GdTe is metallic, so its band gap is 0 eV.

What is the band gap of Gd₃Ga₅O₁₂? It is around 5.7 eV.

GaP (Eg = 2.26 eV) is a semiconductor.

For GaN, Eg = 3.4 eV.

With a band gap of about 1.68 eV, CuGaSe₂ is a semiconductor.

With a band gap of 1.2 eV, ZnGaTe₂ is a semiconductor.